Experimental results

composition	density (experimental) [g/cm³]
VBe12	2.367
CdYb2S4 (Fd-3m, spinel)	5.81
CaSiO3 (wollastonite, filler, printed as specific gravity)	2.9
ZnCd(SeCN)4 (tetragonal)	3.338
MnAl(PO3OH)2(OH)(H2O)6 (sinkankasite, triclinic, calculated from X-ray cell)	2.25
LiCaAlF6 (P-31c, trigonal, 300 K)	2.99
Ca3(PO4)2 (whitlockite)	3.1
Al2O3 (polycrystal, α, 99.9% pure continuous fibre)	3.9
FeAl2(SO4)4(H2O)22 (P2, halotrichite)	1.895
Hf (hcp)	13.31
B (yellow crystals)	2.34
CeDyS3 (Pnma, Gd2S3 type, X-ray density)	5.98
Sb2O4 (Pna21, cervantite, calculated from X-ray cell)	6.641
CaMg(CO3)2 (dolomite, specific gravity of natural mineral)	2.9
Ag9In4 (P-43m, Al4Cu9 type)	9.9
Mn3Pr2(NO3)12(H2O)24 (R-3, 273 K)	2.109
Gd (P63/mmc, hcp, 298 K)	7.898
Ca5(PO4)3F (fluorapatite, natural Durango crystal)	3.2147
CaBe2Ge2 (P4/nmm, CaBe2Ge2 type)	4.21
LaYbS3 (β, NdYbS3 type)	5.79
ZnFe2O4 (293 K)	5.33
NdCl3(H2O)6 (monoclinic)	2.282
Ni(NH3)6Br2 (Fm-3m)	1.837
Ag1.75InSb5.75Se11 (monoclinic, calculated from X-ray cell)	6.152